As measured, MoAlSi (TaSi2 type, mean up to 800 C, along a) is found to have a linear thermal expansion coefficient of 8.9 10⁻⁶/K.
As measured, Cd (in the basal plane, 173 to 213 K) is found to have a linear thermal expansion coefficient of 16 10⁻⁶/K.
As measured, Ru (along c, 293 K) is found to have a linear thermal expansion coefficient of 8.6 10⁻⁶/K.
As measured, NH4H2PO4 (tetragonal, along c, 298 K) is found to have a linear thermal expansion coefficient of 2.5 10⁻⁶/K.
As measured, ZrW2O8 (cubic, co-precipitated powder, above the structural transition, 473 to 873 K) is found to have a linear thermal expansion coefficient of -3.1 10⁻⁶/K.
Cr2O3 (293 to 1673 K) was studied experimentally, and its linear thermal expansion coefficient equals 9.6 10⁻⁶/K.
LaFe4As12 (Im-3, skutterudite, 160 to 250 K) was studied experimentally, and its linear thermal expansion coefficient equals 9.2 10⁻⁶/K.
BeO (ceramic, mean up to the stated temperature) was studied experimentally, and its linear thermal expansion coefficient equals 11 10⁻⁶/K.